Reported measurements

Fe (ferrite) by measurement -> Young's modulus 206 GPa
SiC (ceramic, β) by measurement -> Young's modulus 430 GPa
Al2O3 (sapphire, approximate) by measurement -> Young's modulus 400 GPa
Fe (polycrystal, Armco iron, commercial purity) by measurement -> Young's modulus 208 GPa
Sn (polycrystal, cast block, average over directions, inhomogeneous and anisotropic) by measurement -> Young's modulus 53.02 GPa
Ru by measurement -> Young's modulus 431 GPa
Au by measurement -> Young's modulus 75 GPa
(ZrO2)0.98(Y2O3)0.02 (ceramic, tetragonal, hot-pressed, 60 kHz, 298 K) by measurement -> Young's modulus 210 GPa
ZrSiO4 (I41/amd, ceramic, zircon, 298 K) by measurement -> Young's modulus 165 GPa
SiC (ceramic, hot-pressed, grade SiC-N) by measurement -> Young's modulus 453 GPa
Be (hcp) by measurement -> Young's modulus 293 GPa
Cu (polycrystal, electrodeposited at 30 mA/cm2, as-deposited, in-plane tension) by measurement -> Young's modulus 110 GPa
CaMg(CO3)2 (dolomite) by measurement -> Young's modulus 116.6 GPa
U (approximate, depends on manufacture, 573 K) by measurement -> Young's modulus 165 GPa
Fe by measurement -> Young's modulus 206.9 GPa
Si3N4 (P63/m, ceramic, β, material B, hardness 15.2 GPa) by measurement -> Young's modulus 308 GPa
Ce0.9Fe3.5Co0.5Sb12 (polycrystal, wet-milled powder) by measurement -> Young's modulus 126.8 GPa
TiO2 (ceramic, typical, dense ceramic) by measurement -> Young's modulus 280 GPa
Fe0.813Ga0.187 (along [110]) by measurement -> Young's modulus 145 GPa
Sn (I41/amd, polycrystal, β (white)) by measurement -> Young's modulus 55 GPa
Dy (P63/mmc, hcp) by measurement -> Young's modulus 63.1 GPa
NiAl (along [001], 298 K) by measurement -> Young's modulus 88 GPa
Cu (polycrystal, 298 K) by measurement -> Young's modulus 111 GPa
W (bcc) by measurement -> Young's modulus 407.1 GPa
C (graphite, whisker, along whisker axis, 298 K) by measurement -> Young's modulus 979 GPa
Ti50Zr30Nb10Ta10 (polycrystal, bcc, nanogranular, cold worked and annealed; varies with treatment) by measurement -> Young's modulus 53 GPa
HfC (Fm-3m, B1 NaCl, 298 K) by measurement -> Young's modulus 461 GPa
Si3N4 (ceramic, sintered, typical value) by measurement -> Young's modulus 290 GPa
Mg by measurement -> Young's modulus 42.1 GPa
Si3N4 (amorphous, film, 250 nm thick film) by measurement -> Young's modulus 235 GPa
Si3N4 (amorphous, film, PECVD) by measurement -> Young's modulus 132 GPa
W (along [111]) by measurement -> Young's modulus 411 GPa